Experimental results

NaVO2 (short V-V distance, orbitally ordered phase, for V-V) was studied experimentally, and its bond length equals 2.977 Å.